Measured properties

composition, source, density [g/cm³]
Pd (fcc), experimental, 12.01
Ni (as cast), experimental, 8.907
"ReSi (P213, FeSi type)", experimental, 13.07
"ZrP2O7 (Pa-3, cubic)", experimental, 3.135
Tm4S3(Si2O7) (calculated from X-ray cell), experimental, 6.942
"Li (given as specific gravity, 293 K)", experimental, 0.534
K3Fe(CN)6, experimental, 1.849
Na2GeO3 (monoclinic), experimental, 3.31